Measured properties

When CaF2 (polycrystal, at 600 nm, Irtran 3) is measured, the refractive index is 1.434.

When TiO2 (I41/amd, at 589 nm, anatase, least principal value) is measured, the refractive index is 2.493.

Researchers measured BaAl2Si2O8 (at 589 nm, celsian, natural, greatest principal value) and found that its refractive index is 1.599.

Researchers measured SiO2 (amorphous, at 904 nm) and found that its refractive index is 1.45.

When Na2Fe(SO4)2(H2O)4 (at 589 nm, least principal value) is measured, the refractive index is 1.506.

When NaI (Fm-3m, at 589 nm, NaCl type, 291 K) is measured, the refractive index is 1.775.

Researchers measured CaTiO3 (at 589 nm) and found that its refractive index is 2.3.

Researchers measured CaB2O4(H2O)3 (at 589 nm, nifontovite, greatest principal value) and found that its refractive index is 1.584.

When InAs (at the band-gap photon energy) is measured, the refractive index is 3.52.

When ZnS (α, n_infinity, electronic long-wavelength limit, in the basal plane) is measured, the refractive index is 2.271.

Researchers measured Sr0.5Ba0.5Nb2O6 (at 633 nm, 4mm, along c) and found that its refractive index is 2.273.

Researchers measured S4N4 (P21/c, middle principal value) and found that its refractive index is 2.046.

Researchers measured FeSO4(H2O)4 (at 589 nm, greatest principal value) and found that its refractive index is 1.537.

When CoSi2 (Fm-3m, film, at 1240 nm, fluorite, epitaxial MBE film) is measured, the refractive index is 1.316.

Researchers measured Ca(UO2)6O4(OH)6(H2O)8 (Pna21, at 589 nm, becquerelite, middle principal value) and found that its refractive index is 1.825.

Researchers measured Na3AsO4(H2O)12 (at 589 nm, along c) and found that its refractive index is 1.4669.

When C0.681H0.319 (amorphous, film, a-C:H, from benzene, 400 V bias) is measured, the refractive index is 2.

Researchers measured PbZn2(AsO4)2(H2O)2 (at 589 nm, helmutwinklerite, triclinic, least principal value) and found that its refractive index is 1.72.

Researchers measured Ba2NaNb5O15 (at 1064 nm, orthorhombic, tungsten bronze type, along b) and found that its refractive index is 2.2567.

Researchers measured FeCO3 (R-3c, at 589 nm, siderite, least principal value) and found that its refractive index is 1.635.

When Ag (at 400 nm, 298 K) is measured, the refractive index is 0.05397.

When CaWO4 (I41/a, at 589 nm, scheelite, along c) is measured, the refractive index is 1.937.

When Ca3Cr2(SiO4)3 (Ia-3d, at 589 nm, uvarovite, approximate, near-pure mineral) is measured, the refractive index is 1.87.

Researchers measured H2O (P63/mmc, at 589 nm, ice Ih, along c) and found that its refractive index is 1.313.